Values from experiment

Researchers measured Ca10(PO4)6(OH)2 (P63/m, film, hydroxyapatite, RF-sputtered on Ti, Ca/P 1.79) and found that its unit cell is a = 9.43 Å, c = 6.893 Å.
When Pu (δ', body-centred tetragonal, 738 K) is measured, the unit cell is a = 3.339 Å, c = 4.446 Å.
Researchers measured Zn(NH2)2 (I41/acd, tetragonal) and found that its unit cell is a = 9.973 Å, c = 19.644 Å.
When LaRu4P12 (Im-3, filled skutterudite) is measured, the unit cell is a = 8.06 Å.